Ba5Ta4O15
Band gap: 3.9 eV

NiTa3S6
Band gap: 0 eV

SmTaO4
Band gap: 3.68 eV

Hg2Ta2O7
Band gap: 1.8 eV